Values from experiment

formula & method & density [g/cm³] \\
\hline
B4C (powder, X-ray density) & experiment & 2.515 \\
TiO2 (Pbca, brookite, from unit cell) & experiment & 4.123 \\
Cu2S (high-digenite (I), cubic, 738 K) & experiment & 5.633 \\
Cu0.893Ni0.107 & experiment & 8.9 \\
ThGe1.5 (distorted AlB2 type) & experiment & 9.45 \\
HPbBi(VO4)2(H2O)2 (I4122, pottsite, calculated from X-ray cell) & experiment & 7.31 \\
(NH4)2Fe(SO4)2(H2O)6 (P21/c, mohrite) & experiment & 1.862 \\
CoV2O4 (Fd-3m, spinel) & experiment & 5.02 \\
Ca(OCl)2 (298 K) & experiment & 2.4 \\
Mg3Si4O10(OH)2 (powder, talc, specific gravity, filler grade, 298 K) & experiment & 2.71 \\
La (γ bcc) & experiment & 5.98 \\
La0.5Ca0.5MnO3 (powder, orthorhombic perovskite) & experiment & 5.69 \\
KY3F10 (laser host, lightly Yb-doped) & experiment & 4.31 \\
(NH4)2PoCl6 (Fm-3m) & experiment & 2.76 \\
AgNO3 (298 K) & experiment & 4.4 \\
NiAs (niccolite, specific gravity) & experiment & 7.784 \\
Pu (Im-3m, bcc, phase stable at 472-640 C) & experiment & 16.52 \\
Gd3Al2 & experiment & 6.549 \\
MgCO3(H2O)3 (nesquehonite, specific gravity) & experiment & 1.84 \\
Ti2O3 (corundum type, 298 K) & experiment & 4.486 \\
Al2SiO5 (P-1, kyanite, end-member composition) & experiment & 3.674 \\
Zn1.5Ti0.4Zr0.1FeO4 (α) & experiment & 5.19 \\
Tm6NiGe2S14 (hexagonal, calculated from lattice parameters) & experiment & 5.974 \\
Zn4Sb3 (β) & experiment & 6.077 \\
Mn2TiO4 & experiment & 4.5 \\
CdAl2S4 (tetragonal, calculated from X-ray cell) & experiment & 3.062 \\
MgF2 (P42/mnm, rutile, X-ray density, 298 K) & experiment & 3.178 \\
LiAlPO4F (amblygonite, typical average for mineral) & experiment & 3.05 \\
Fe0.91O (Fm-3m, wustite, NaCl type) & experiment & 5.613 \\
Al6Si2O13 (mullite) & experiment & 3.1 \\
Cu2Mn3O8 (C2/m, monoclinic, directly measured density, not X-ray) & experiment & 5.23 \\
Hg4GeS6 (low-temperature monoclinic, calculated from lattice parameters) & experiment & 6.92 \\